{"formula": "RbCr3As3 (P63/m, bulk sample, zero field)", "source": "measured", "superconducting temperature [K]": 7.25}
{"formula": "Mo0.298Re0.288Ru0.361Pd0.010Pt0.043 (hcp)", "source": "measured", "superconducting temperature [K]": 8.17}
{"formula": "La2.25Ba3.75Cu6O14 (onset, approximate; nominal composition, oxygen excess delta not analysed)", "source": "measured", "superconducting temperature [K]": 85}
{"formula": "NbC0.83 (partially ordered Nb6C5, approximate)", "source": "measured", "superconducting temperature [K]": 1.1}
{"formula": "Nb3Ge (Pm-3n, film, A15, sputtered film, approximate value)", "source": "measured", "superconducting temperature [K]": 23}
{"formula": "RhSe2 (Pa-3, C2)", "source": "measured", "superconducting temperature [K]": 6}
{"formula": "Tl2Ba2Ca2Cu3O10 (Tl-2223, zero resistance)", "source": "measured", "superconducting temperature [K]": 125}
{"formula": "Y2C3", "source": "measured", "superconducting temperature [K]": 13.9}
{"formula": "SmO0.85F0.15FeAs", "source": "measured", "superconducting temperature [K]": 42}
{"formula": "Ti0.85Mn0.15 (as-cast, read from plotted data)", "source": "measured", "superconducting temperature [K]": 2.7}
{"formula": "C4KHg", "source": "measured", "superconducting temperature [K]": 0.73}
{"formula": "Ti0.8Fe0.2 (β, quenched from 1000 C)", "source": "measured", "superconducting temperature [K]": 2}
{"formula": "Nb3Rh0.5Pt0.5 (Pm-3n, Cr3Si type)", "source": "measured", "superconducting temperature [K]": 6.25}
{"formula": "Nb3Ga (made by fusion)", "source": "measured", "superconducting temperature [K]": 15.3}
{"formula": "KC8 (first stage graphite intercalation compound, approximate value)", "source": "measured", "superconducting temperature [K]": 0.14}
{"formula": "Nb3Al0.1Sb0.9 (Pm-3n, Cr3Si type)", "source": "measured", "superconducting temperature [K]": 3.92}